NiCO3 (298.15 K) was studied experimentally, and its standard entropy equals 86.19 J/(mol K). Au2P3 (C2/m, 298 K) was studied experimentally, and its standard entropy equals 150.6 J/(mol K). As measured, PbO (litharge, 298 K) is found to have a standard entropy of 67 J/(mol K). As measured, CaMgSi2O6 (C2/c, diopside, 298.15 K) is found to have a standard entropy of 143.1 J/(mol K). As measured, Sc2O3 (Ia-3, Mn2O3 type, 298 K) is found to have a standard entropy of 76.98 J/(mol K). K3Fe(CN)6 was studied experimentally, and its standard entropy equals 420 J/(mol K). As measured, Ba(ClO4)2 (hexagonal) is found to have a standard entropy of 255 J/(mol K). As measured, AgI (II, 298 K) is found to have a standard entropy of 114 J/(mol K). As measured, CuAl2O4 (cubic, 298 K) is found to have a standard entropy of 99.6 J/(mol K). InCl3 (monoclinic, 298 K) was studied experimentally, and its standard entropy equals 141 J/(mol K). As measured, KOH (orthorhombic) is found to have a standard entropy of 79 J/(mol K). CrSi (P213, B20, 298 K) was studied experimentally, and its standard entropy equals 44.8 J/(mol K).